Experimental results

## Pb (commercial purity (chemical lead))
Measured results
melting point: 327 °C

## LiH
Measured results
melting point: 685 °C

## SmPO4
Measured results
melting point: 1920 °C

## CdF2 (cubic)
Measured results
melting point: 1050 °C

## LuF3
Measured results
melting point: 1180 °C

## AgFeSe2
Measured results
melting point: 737 °C

## KClO4 (decomposition starts from 400 C)
Measured results
melting point: 610 °C

## Ca2Al2SiO7
Measured results
melting point: 1590 °C